Reported measurements

H2 (P63/mmc, hcp, 4 K) | measured | unit cell a = 3.75 Å, c = 6.12 Å
Ca2(BN2)Cl (orthorhombic) | measured | unit cell a = 11.657 Å
MgFe2O4 (Fd-3m, ceramic, spinel, slowly cooled (annealed)) | measured | unit cell a = 8.372 Å
PuOF4 | measured | unit cell a = 12.9 Å, c = 5.56 Å
NaNO2 (orthorhombic) | measured | unit cell a = 3.55 Å, b = 5.56 Å, c = 5.37 Å
PdPb2 (I4/mcm, CuAl2 type) | measured | unit cell a = 6.849 Å, c = 5.833 Å
ErHg2 (P-3m1, CeCd2 type) | measured | unit cell a = 4.79 Å, c = 3.442 Å
CuSbS2 (wolfsbergite, Pbnm setting) | measured | unit cell a = 14.456 Å, b = 6.008 Å, c = 3.784 Å
BaTiO3 (E2_1 (perovskite type), listed as cubic) | measured | unit cell a = 3.98 Å
NaFePO4 (maricite) | measured | unit cell a = 9.001 Å, b = 6.874 Å, c = 5.052 Å
Sn2.5Pb0.5Bi2Se6 (orthorhombic) | measured | unit cell a = 21.399 Å, b = 4.19 Å, c = 13.797 Å
Ti2N (I41/amd, δ') | measured | unit cell a = 4.144 Å, c = 8.787 Å